Laboratory data

(Bi2O3)0.75(Y2O3)0.25 (for O) | lab-measured | activation energy of ionic conduction 0.6 eV
LiZr2(PO4)3 (α, rhombohedral NASICON, for Li) | lab-measured | activation energy of ionic conduction 0.39 eV
(ZrO2)0.92(Y2O3)0.08 (ceramic, cubic, prepared from zircon sand, silica impurity, grain-boundary contribution, for O, 573 to 973 K) | lab-measured | activation energy of ionic conduction 1.002 eV
PbI2 (high-temperature term of two-exponential fit, 423 to 648 K) | lab-measured | activation energy of ionic conduction 1.2926 eV
Ce0.9Gd0.1O1.95 (Fm-3m, fluorite, for O) | lab-measured | activation energy of ionic conduction 0.64 eV
AgAl11O17 (β-alumina, for Ag) | lab-measured | activation energy of ionic conduction 0.17 eV
Ag7I4PO4 (for Ag) | lab-measured | activation energy of ionic conduction 0.16 eV
Hf0.88Ca0.12O1.88 (for O) | lab-measured | activation energy of ionic conduction 1.43 eV
Cu2HgI4 (polycrystal, α, sintered pellets, from σT plot, for Cu, 345 to 410 K) | lab-measured | activation energy of ionic conduction 0.11 eV
(ZrO2)0.9(Sm2O3)0.1 (cubic fluorite, for O) | lab-measured | activation energy of ionic conduction 0.95 eV
KI (intrinsic, high-temperature range, 723 to 938 K) | lab-measured | activation energy of ionic conduction 1.6157 eV
LiBH4 (orthorhombic (low-temperature), for Li) | lab-measured | activation energy of ionic conduction 0.69 eV